Values from experiment

[measured] V4O7 (298 K): formation enthalpy = -2663.6 kJ/mol
[measured] FeS2 (Pa-3, pyrite, 298.15 K): formation enthalpy = -171.5 kJ/mol
[measured] SiO2 (c II, crystalline form stable below 848 K, 298.15 K): formation enthalpy = -910.7 kJ/mol
[measured] YF3: formation enthalpy = -1718 kJ/mol